Laboratory data

Q: What thermal conductivity has been measured for W (298 K)?
A: 160 W/(m K).

Q: What thermal conductivity has been measured for Y3Al5O12 (ceramic, 200 K)?
A: 16.7 W/(m K).

Task: give the experimental result for NbC (cubic, 1373 K).
Answer: thermal conductivity 29 W/(m K)

Task: give the experimental result for Ru0.5Pd0.5Sb3 (skutterudite, lattice part).
Answer: thermal conductivity 2.9 W/(m K)

Task: give the experimental result for Pd (smoothed fit to data, 1800 K).
Answer: thermal conductivity 117.13 W/(m K)

Q: What thermal conductivity has been measured for LiCaAlF6 (P-31c, colquiriite, undoped, along c)?
A: 5.1 W/(m K).

Task: give the experimental result for SiO2 (amorphous, fused quartz, 873.2 K).
Answer: thermal conductivity 2.4 W/(m K)

Task: give the experimental result for BN (ceramic, hexagonal, hot-pressed, parallel to pressing direction, 1173 K).
Answer: thermal conductivity 12.6 W/(m K)

Task: give the experimental result for ZnS (grade ZnS(m)).
Answer: thermal conductivity 27 W/(m K)

Task: give the experimental result for MoSi2 (ceramic, tetragonal, 473 K).
Answer: thermal conductivity 42 W/(m K)

Q: What thermal conductivity has been measured for IrSb3 (Im-3, polycrystal, skutterudite, lattice part, hot-pressed, 298 K)?
A: 10.2 W/(m K).

Task: give the experimental result for YAlO3 (orthorhombic).
Answer: thermal conductivity 11 W/(m K)

Task: give the experimental result for Al (fcc, 673 K).
Answer: thermal conductivity 228 W/(m K)

Q: What thermal conductivity has been measured for Ag (173 K)?
A: 432 W/(m K).

Q: What thermal conductivity has been measured for WC (293 K)?
A: 84.1 W/(m K).

Q: What thermal conductivity has been measured for I (orthorhombic, 293 K)?
A: 0.4 W/(m K).

Q: What thermal conductivity has been measured for Al (99.75% pure, 273 K)?
A: 229.11 W/(m K).

Q: What thermal conductivity has been measured for Cr (Im-3m, bcc)?
A: 91.3 W/(m K).

Task: give the experimental result for NH4H2PO4 (tetragonal, along a, 300 K).
Answer: thermal conductivity 1.26 W/(m K)

Q: What thermal conductivity has been measured for H2O (ice, bulk ice, not single crystal, 143 K)?
A: 4.02 W/(m K).

Task: give the experimental result for Ru (in the basal plane, 600 K).
Answer: thermal conductivity 95 W/(m K)

Q: What thermal conductivity has been measured for ThB4 (approximate, 293 K)?
A: 25 W/(m K).

Q: What thermal conductivity has been measured for Zn (P63/mmc, hcp, 173 K)?
A: 115.1 W/(m K).

Q: What thermal conductivity has been measured for Al2O3 (corundum)?
A: 35 W/(m K).